{"formula": "NH4SO3F", "source": "measured", "melting point [°C]": 245}
{"formula": "ReOF5", "source": "measured", "melting point [°C]": 41}
{"formula": "Bi12GeO20 (approximate, melt growth temperature)", "source": "measured", "melting point [°C]": 930}
{"formula": "Na2SnF4", "source": "measured", "melting point [°C]": 273}
{"formula": "Zn(BrO3)2(H2O)6 (Pa-3)", "source": "measured", "melting point [°C]": 100}
{"formula": "MnSb (P63/mmc, hexagonal, NiAs type, incongruent)", "source": "measured", "melting point [°C]": 872}
{"formula": "Ge (listed as softening temperature)", "source": "measured", "melting point [°C]": 937}
{"formula": "Cs2SnI6 (Fm-3m, K2PtCl6 type, incongruent, partial decomposition to CsI and SnI4)", "source": "measured", "melting point [°C]": 515}
{"formula": "Mo5Si3 (I4/mcm, D8m, W5Si3 type)", "source": "measured", "melting point [°C]": 2190}
{"formula": "LiTaO3 (congruent composition, slightly Ta deficient)", "source": "measured", "melting point [°C]": 1650}
{"formula": "CuCN (in nitrogen)", "source": "measured", "melting point [°C]": 473}
{"formula": "LiAlSi4O10 (petalite)", "source": "measured", "melting point [°C]": 1300}
{"formula": "H3BO3 (triclinic, transforms to HBO2)", "source": "measured", "melting point [°C]": 169}
{"formula": "ReAl2 (incongruent)", "source": "measured", "melting point [°C]": 1485}
{"formula": "Ho2O3", "source": "measured", "melting point [°C]": 2400}
{"formula": "GdTe (Fm-3m, NaCl type)", "source": "measured", "melting point [°C]": 1870}
{"formula": "Ag2Te", "source": "measured", "melting point [°C]": 958}
{"formula": "Ba2SiO4", "source": "measured", "melting point [°C]": 1820}
{"formula": "Ce2S3 (γ)", "source": "measured", "melting point [°C]": 2060}
{"formula": "KClO3", "source": "measured", "melting point [°C]": 365}
{"formula": "LiB3O5 (Pna21, incongruent, peritectic decomposition)", "source": "measured", "melting point [°C]": 834}
{"formula": "MgCl2(H2O)6", "source": "measured", "melting point [°C]": 116.7}
{"formula": "MnFe2O4", "source": "measured", "melting point [°C]": 1600}
{"formula": "AgAsS2 (high smithite)", "source": "measured", "melting point [°C]": 421}
{"formula": "RbFe5(MoO4)7 (P21/m, incongruent, decomposes above 800 C)", "source": "measured", "melting point [°C]": 804}
{"formula": "Mn1.08Bi (P63/mmc, high-temperature phase, incongruent)", "source": "measured", "melting point [°C]": 446}
{"formula": "WC", "source": "measured", "melting point [°C]": 2700}
{"formula": "SiO2 (cristobalite)", "source": "measured", "melting point [°C]": 1722}
{"formula": "PoBr4 (in bromine vapour)", "source": "measured", "melting point [°C]": 330}
{"formula": "GaSb (F-43m, zincblende)", "source": "measured", "melting point [°C]": 706}
{"formula": "Ni3Ga (Pm-3m, L12, incongruent (peritectic))", "source": "measured", "melting point [°C]": 1207}
{"formula": "Am (γ)", "source": "measured", "melting point [°C]": 1176}